Experimental results

Task: give the experimental result for KNO3 (III, on cooling from phase I, metastable ferroelectric phase).
Answer: ferroelectric Curie temperature 125 °C

Task: give the experimental result for Bi0.475Na0.475Ba0.05TiO3 (film, permittivity peak at 100 kHz, sol-gel film).
Answer: ferroelectric Curie temperature 270 °C

Task: give the experimental result for K0.475Na0.475Sr0.05Nb0.95Ti0.05O3 (ceramic, perovskite).
Answer: ferroelectric Curie temperature 277 °C

Task: give the experimental result for K0.5Na0.5NbO3 (ceramic, perovskite, hot pressed).
Answer: ferroelectric Curie temperature 420 °C

Task: give the experimental result for Bi3Nb1.2Ti0.8O9 (approximate).
Answer: ferroelectric Curie temperature 900 °C

Q: What ferroelectric Curie temperature has been measured for LiTaO3 (near-stoichiometric, Li ratio 49.75%)?
A: 690 °C.

Q: What ferroelectric Curie temperature has been measured for K0.46Na0.46Ag0.08Nb0.92Ta0.08O3 (ceramic, perovskite)?
A: 356 °C.

Q: What ferroelectric Curie temperature has been measured for PbFe0.29Ni0.1267Nb0.5433Ti0.04O3 (ceramic, perovskite, relaxor, diffuse transition)?
A: 29 °C.

Task: give the experimental result for KBa5TiNb9O30 (tungsten-bronze type, ferroelectricity marked uncertain).
Answer: ferroelectric Curie temperature 290 °C

Q: What ferroelectric Curie temperature has been measured for Sr0.75Ba0.25Nb2O6?
A: 60 °C.

Q: What ferroelectric Curie temperature has been measured for Pb(In0.075Mg0.1833Nb0.4417Ti0.3)O3 (Mn-doped)?
A: 161 °C.

Task: give the experimental result for Ba4La2Ti4Nb6O30.
Answer: ferroelectric Curie temperature -80 °C

Q: What ferroelectric Curie temperature has been measured for Bi7Ti4NbO21 (Ima2, ceramic, intergrowth Aurivillius, orthorhombic, approximate value)?
A: 840 °C.

Task: give the experimental result for LiTaO3 (stoichiometric powder mixture, approximate).
Answer: ferroelectric Curie temperature 690 °C

Q: What ferroelectric Curie temperature has been measured for BaTiO3 (cubic to tetragonal)?
A: 130 °C.

Task: give the experimental result for BiFeO3 (R3c, powder, alpha-beta transition).
Answer: ferroelectric Curie temperature 830 °C